Experimental results

Measurements on Rb2TeBr6 (298 K) yield a unit cell of a = 10.773 Å.
By experiment, one obtains for AlBe0.7B22 (tetragonal, α-AlB12 related) a unit cell of a = 10.18 Å, c = 14.257 Å.
Measurements on Ge3N4 (P63/m, β) yield a unit cell of a = 8.032 Å, c = 3.078 Å.
By experiment, one obtains for Cu2TiZn (Pm-3m, CsCl (B2) type) a unit cell of a = 2.95 Å.
Measurements on PrBa0.9Ca0.1CoCuO5 (P4/mmm, polycrystal, tetragonal double perovskite, oxygen content 5+delta) yield a unit cell of a = 3.904 Å, b = 3.904 Å, c = 7.686 Å.
By experiment, one obtains for AlB10 (orthorhombic) a unit cell of a = 8.88 Å, b = 9.1 Å, c = 5.69 Å.
Measurements on WB (β, orthorhombic) yield a unit cell of a = 3.19 Å, b = 8.4 Å, c = 3.07 Å.
By experiment, one obtains for In(OH)3 (Im-3, dzhalindite) a unit cell of a = 7.958 Å.
Measurements on Dy3Ga5O12 (Ia-3d, garnet) yield a unit cell of a = 12.32 Å.
By experiment, one obtains for Er (hexagonal) a unit cell of a = 3.56 Å, c = 5.595 Å.
By experiment, one obtains for HgS (β) a unit cell of a = 5.852 Å.
By experiment, one obtains for NH4NdP4O12 a unit cell of a = 7.916 Å, b = 12.647 Å, c = 10.672 Å.
By experiment, one obtains for TaFeTe4 (α, before annealing) a unit cell of c = 13.996 Å.
By experiment, one obtains for CsH (Fm-3m, rock salt) a unit cell of a = 6.39 Å.
Measurements on Bi4S2.7Se0.3 (R-3m, ikunolite) yield a unit cell of a = 4.15 Å, c = 39.19 Å.
Measurements on Cu2SrGeS4 (trigonal) yield a unit cell of a = 6.143 Å, c = 15.282 Å.
By experiment, one obtains for B12C3 (boron carbide type) a unit cell of a = 5.598 Å, c = 12.12 Å.
Measurements on PtS (P42/mmc, cooperite, 298 K) yield a unit cell of a = 3.47 Å, c = 6.11 Å.
Measurements on HoCrB4 (298 K) yield a unit cell of b = 11.48 Å, c = 3.444 Å.
By experiment, one obtains for Ti6O11 (triclinic Magneli phase, triclinic, alpha 98.5, beta 120.8, gamma 108.5 deg) a unit cell of a = 5.56 Å, b = 7.14 Å, c = 24.04 Å.
By experiment, one obtains for MgAl2Si2 (U1, needle precipitate in Al alloy) a unit cell of a = 4.05 Å, c = 6.74 Å.
By experiment, one obtains for Nb a unit cell of a = 3.29 Å.
Measurements on N2H6SbF5 yield a unit cell of a = 5.649 Å, b = 12.88 Å, c = 7.039 Å.
Measurements on LiZnPO4(H2O) (powder, zeolite ABW type, 298 K) yield a unit cell of a = 10.512 Å, b = 8.132 Å, c = 5.027 Å.